Laboratory data

Mo (298 K) by measurement -> thermal conductivity 1.5 W/(cm K)
TaSi2 (hexagonal) by measurement -> thermal conductivity 0.38 W/(cm K)
Yb (β, 298 K) by measurement -> thermal conductivity 0.385 W/(cm K)
Fe (80 K) by measurement -> thermal conductivity 1.68 W/(cm K)
C (Fd-3m, diamond, natural, type IIa (nearly nitrogen-free), 293 K) by measurement -> thermal conductivity 26 W/(cm K)
Nb (1873 K) by measurement -> thermal conductivity 0.691 W/(cm K)
AgGaSe2 by measurement -> thermal conductivity 0.011 W/(cm K)
Ne (solid, solid neon, approximate value, 10 K) by measurement -> thermal conductivity 0.0095 W/(cm K)